Researchers measured Sb0.9Bi0.1SI (approximate) and found that its ferroelectric Curie temperature is 250 K. Researchers measured BaTiO3 (perovskite, approximate) and found that its ferroelectric Curie temperature is 401 K. When Li0.1Na0.9NbO3 (ceramic, on cooling) is measured, the ferroelectric Curie temperature is 595 K. Researchers measured CoCr2O4 (Fd-3m, spinel, spin-spiral induced ferroelectricity) and found that its ferroelectric Curie temperature is 26 K. Researchers measured PbZn0.31Nb0.62Ti0.07O3 (approximate, tetragonal to cubic transition, relaxor) and found that its ferroelectric Curie temperature is 440 K. Researchers measured Zn0.7Li0.02Mg0.28O (ceramic) and found that its ferroelectric Curie temperature is 360 K. When NH4HSO4 (upper of two listed transitions, other at 154 K) is measured, the ferroelectric Curie temperature is 270 K. When SbS0.8O0.2I is measured, the ferroelectric Curie temperature is 338 K.